Measured properties

Pd2Si (at 193.7 nm, hexagonal, along c) by measurement -> refractive index 1.368
KF (cubic) by measurement -> refractive index 1.345
Gd2(MoO4)3 (at 1064 nm, along a) by measurement -> refractive index 1.8146
Al (film, at 190.7 nm, evaporated in ultrahigh vacuum, unoxidized, composite data, 298 K) by measurement -> refractive index 0.11
NH4H2PO4 (at 656.3 nm, tetragonal, along c) by measurement -> refractive index 1.4768
CaTiO3 (at 589 nm, orthorhombic perovskite) by measurement -> refractive index 2.4
CaSiO3 (at 589 nm, pseudowollastonite) by measurement -> refractive index 1.611
LiTaO3 (at 1200 nm, along c) by measurement -> refractive index 2.1341